| compound | density [g/cm³], measured |
|---|---|
| MgO (Fm-3m, polycrystal, rock salt) | 3.582 |